Reported measurements

GaSb (ground-state exciton effective Rydberg) | measured | exciton binding energy 2.8 meV
ZnO (microtower structures, Arrhenius fit of near-band-edge emission) | measured | exciton binding energy 57 meV
Si (Fd-3m, diamond, exciton Rydberg) | measured | exciton binding energy 15 meV
CuCl (approximate value) | measured | exciton binding energy 190 meV
GaP (F-43m, zincblende, exciton Rydberg) | measured | exciton binding energy 22 meV
CuBr (point group Td) | measured | exciton binding energy 108 meV
C (Fd-3m, diamond, free exciton) | measured | exciton binding energy 90 meV
InAs (F-43m, zincblende) | measured | exciton binding energy 1.5 meV